{"formula": "MnO2 (tetragonal)", "source": "measured", "density [g/cm³]": 5.03}
{"formula": "Sn", "source": "measured", "density [g/cm³]": 7.291}
{"formula": "Fe2O3 (hematite, approximate specific gravity, iron ore mineral, 298 K)", "source": "measured", "density [g/cm³]": 5.2}
{"formula": "Li8TiAs4 (tetragonal Li3Bi-type superstructure, X-ray density)", "source": "measured", "density [g/cm³]": 2.97}
{"formula": "Be (given as specific gravity)", "source": "measured", "density [g/cm³]": 1.85}
{"formula": "CaCO3(H2O) (P3112, monohydrocalcite, calculated from X-ray cell)", "source": "measured", "density [g/cm³]": 2.376}
{"formula": "Fe2(V2O8)(H2O)2 (schubnelite)", "source": "measured", "density [g/cm³]": 3.28}
{"formula": "Hg (solid, solid, below melting point)", "source": "measured", "density [g/cm³]": 14.19}